formula	Curie temperature (experimental) [K]
Fe0.9434Co0.0566	1105
Sr1.8Na0.17FeMoO6 (I4/m, polycrystal, double perovskite, tetragonal I4/m, 83.90% Fe/Mo order, Na content by ICP)	419
La0.7Ca0.3MnO3 (film)	260
La(Fe0.65Al0.35)13	201
La0.5Ca0.45Na0.05MnO3 (Pnma, powder, orthorhombic perovskite, Pbnm)	270
ErFe10Si2 (I4/mmm, ThMn12 type)	550
Mg0.52Mn0.51Fe1.97O4.001	621
CoS2 (Pa-3, pyrite, approximate)	120